Laboratory data

SiO2 (cristobalite, 298 K) by measurement -> formation enthalpy -909.5 kJ/mol
Pb3(AsO4)2 (P21/c, 298 K) by measurement -> formation enthalpy -1780.2 kJ/mol